Laboratory data

## ZnTe (F-43m, zincblende)
Measured results
melting point: 1563 K

## Am
Measured results
melting point: 1445 K

## Re2O7
Measured results
melting point: 569.15 K

## Cu
Measured results
melting point: 1351 K

## H2O2 (solid)
Measured results
melting point: 272 K

## KH2PO4 (I-42d, tetragonal)
Measured results
melting point: 525 K

## SrCO3
Measured results
melting point: 1770 K

## RbHSO4
Measured results
melting point: 479 K

## Xe (cubic)
Measured results
melting point: 161.3 K

## Ar (fcc)
Measured results
melting point: 83.6 K

## Bi (rhombohedral)
Measured results
melting point: 545 K

## AgBr (approximate)
Measured results
melting point: 700 K

## N2 (solid, triple point)
Measured results
melting point: 63.18 K

## H3PO3
Measured results
melting point: 346.6 K

## CaTiSiO5
Measured results
melting point: 1656 K

## GdCrO3 (Pnma, orthorhombic, approximate)
Measured results
melting point: 2640 K

## Be (cubic)
Measured results
melting point: 1560 K

## Ta (approximate)
Measured results
melting point: 3269 K

## CuInSe2 (I-42d, chalcopyrite)
Measured results
melting point: 1250 K

## CuK2(PO3)4
Measured results
melting point: 933 K

## TaC (approximate)
Measured results
melting point: 4270 K

## Ir (temperature on IPTS-68 scale)
Measured results
melting point: 2720 K

## Fe0.947O
Measured results
melting point: 1651 K

## WCl6 (I)
Measured results
melting point: 557.2 K

## NaMgF3 (Pm-3m, cubic perovskite)
Measured results
melting point: 1303 K

## AgCl
Measured results
melting point: 728.6 K

## Am
Measured results
melting point: 1473 K

## NbBe12 (tetragonal)
Measured results
melting point: 1961 K

## Pt (fcc)
Measured results
melting point: 2028 K

## ZnSeO3 (β)
Measured results
melting point: 913 K

## Se (hcp)
Measured results
melting point: 490 K

## EuTe (Fm-3m)
Measured results
melting point: 2456 K